Experimental results

Measurements on FeS (iron-rich pyrrhotite, α, 298 K) yield a standard entropy of 14 cal/(mol K).